Reported measurements

[measured] ZnS (in the infrared): refractive index = 2.25
[measured] MgAl2O4 (Fd-3m, at 2325.42 nm, spinel): refractive index = 1.6819
[measured] CaMg(CO3)2 (R-3, at 589 nm, dolomite, in the basal plane): refractive index = 1.6964
[measured] ScF3 (film, at 400 nm): refractive index = 1.474